Re₂₄Ti₅
Band gap: 0 eV

ReSi1.75
Band gap: 0.15 eV